Values from experiment

Al0.2In0.8P (film, strained multiple quantum well, with InP) was studied experimentally, and its size of the conduction band offset equals 337 meV.
Ga0.5In0.5P (composition x about 0.5, with GaAs, Ga0.5In0.5P's edge is higher) was studied experimentally, and its size of the conduction band offset equals 108 meV.